Values from experiment

When Cu (solute diffusion in dilute Cu-Co solid solution, for Co) is measured, the activation energy of diffusion is 2.3 eV.
When Si (intrinsic diffusion, for As) is measured, the activation energy of diffusion is 4.1 eV.
Researchers measured Fe (α and δ, dilute solution, for S, 1023 to 1723 K) and found that its activation energy of diffusion is 2.1 eV.
Researchers measured Ni (Fm-3m, fcc, for Ni) and found that its activation energy of diffusion is 2.9 eV.